formula & method & static permittivity \\
\hline
CoNb2O6 (5 to 500 kHz, along b, 298 K) & experiment & 21.4 \\
Ba0.4Na0.2NbO3 (mm2, clamped, along a) & experiment & 222 \\
BaZr0.3Ti0.7O3 (film, perovskite, zero field, low frequency, polycrystalline film on Pt/Ti/SiO2/Si, 298 K) & experiment & 485 \\
PbIn0.135Mg0.1367Nb0.4083Ti0.32O3 (rhombohedral, poled along [001], multidomain 4mm, along [001], 298 K) & experiment & 6700 \\
Al2O3 (ceramic, commercial alumina ceramic) & experiment & 9.5 \\
SrTiO3 (18O-substituted crystal, 1 bar, 293 K) & experiment & 348 \\
BaTiO3 (film, flash evaporated at 550 C, 0.2 um thick) & experiment & 500 \\
Ba5Nb2Ta2O15 (ceramic, at microwave frequency) & experiment & 34.2 \\